Laboratory data

Experiment gives Yb0.05Y0.95AlO3 (along b, 150 K) a thermal conductivity of 15.3 W/(m K).
Experiments find that Ca (300 K) has a thermal conductivity of 200 W/(m K).